- NaAlSi2O6(H2O) (at 589 nm, analcime): refractive index (experimental) 1.487
- Na4MgV10O28(H2O)24 (P-1, at 589 nm, huemulite, greatest principal value): refractive index (experimental) 1.742
- NaAlSi3O8 (at 589 nm, albite, single tabulated index): refractive index (experimental) 1.529
- ZnS (at 589 nm, uniaxial crystal, along c, 298 K): refractive index (experimental) 2.372
- MgF2 (at 2000 nm, in the basal plane): refractive index (experimental) 1.368
- MgF2 (at 590 nm, tetragonal, along c): refractive index (experimental) 1.385
- GdCl3(H2O)6 (at 589 nm, least principal value): refractive index (experimental) 1.565
- NH4F (at 589 nm, solid, in the basal plane): refractive index (experimental) 1.3147
- Ag (film, at 370 nm, thin film deposited in vacuum): refractive index (experimental) 0.06
- LiAlSi2O6 (at 589 nm, α-spodumene, native mineral, least principal value): refractive index (experimental) 1.65
- KH2PO4 (at 546 nm, tetragonal, in the basal plane, 298 K): refractive index (experimental) 1.512
- Al2Si2O5(OH)4 (at 589 nm, kaolinite, anisotropic crystal): refractive index (experimental) 1.55
- Ta2O5 (amorphous, film, at 550 nm, reactive evaporation or ion plating, substrate at 250 C): refractive index (experimental) 2.1
- Si (at 999308 nm, at 300 GHz, resistivity 2000 ohm cm, 298 K): refractive index (experimental) 3.417
- SrCO3 (at 589 nm, strontianite, natural, 1.75 wt% BaO, 0.8 wt% CaO, least principal value): refractive index (experimental) 1.521
- Pb2O(CrO4) (C2/m, at 589 nm, phoenicochroite, greatest principal value): refractive index (experimental) 2.65
- Ba2NaNb5O15 (at 632.8 nm, greatest principal value): refractive index (experimental) 2.3222
- Pb2(SO4)O (at 589 nm, lanarkite): refractive index (experimental) 2.007
- NH4Eu(SO4)2(H2O)4 (n_y of biaxial crystal): refractive index (experimental) 1.549
- PbBr2 (Pnma, at 589 nm, C23, least principal value): refractive index (experimental) 2.434
- Na2Cr2O7(H2O)2 (at 589 nm, monoclinic, least principal value): refractive index (experimental) 1.661
- KTa0.65Nb0.35O3 (Pm-3m, cubic perovskite): refractive index (experimental) 2.29
- BN (F-43m, at 583 nm, zinc blende): refractive index (experimental) 2.117
- Al2SiO5 (at 589 nm, andalusite, mean index): refractive index (experimental) 1.63